Values from experiment

formula & method & unit cell \\
\hline
NdFeO3 (orthorhombic Pbnm) & experiment & a = 5.456 Å, b = 5.585 Å, c = 7.761 Å \\
Ho2Si2O7 (monoclinic, unique axis c setting) & experiment & a = 4.686 Å, b = 5.58 Å, c = 10.84 Å \\
HoRe2 (P63/mmc, MgZn2 type (C14)) & experiment & a = 5.378 Å, c = 8.785 Å \\
UO2(OH)2 (β, 443 K) & experiment & a = 5.621 Å, b = 6.337 Å, c = 9.95 Å \\
KCdF3 (GdFeO3 type) & experiment & a = 6.107 Å, b = 6.127 Å, c = 8.671 Å \\
Ir2Ge3Te3 (cubic cell) & experiment & a = 8.963 Å \\
Pu2S3 (I-43d, γ, cubic, Th3P4 type) & experiment & a = 8.46 Å \\
B4C (R-3m, rhombohedral) & experiment & a = 5.6 Å, c = 12.07 Å \\
Fe2MnSi (Fm-3m, L21, 298 K) & experiment & a = 5.663 Å \\
La0.9Sr0.1Ga0.8Mg0.2O3 (powder, orthorhombic, oxygen-deficient, O3-delta, 298 K) & experiment & a = 5.518 Å, b = 7.82 Å, c = 5.539 Å \\
Rb2AgI3 (K2AgI3 type) & experiment & a = 10.258 Å, b = 4.886 Å, c = 20.063 Å \\
ZrO2 (P42/nmc, tetragonal, undoped, 1523 K) & experiment & c = 5.274 Å \\